Reported measurements

| formula | Debye temperature [K], measured |
|---|---|
| Te | 139 |
| Pt (average over temperature range, calorimetric) | 225 |
| Mg1.8Fe0.2SiO4 (olivine, derived from measured elastic moduli at T, elastic, 1400 K) | 662 |
| Hg (solid, 220 K) | 110 |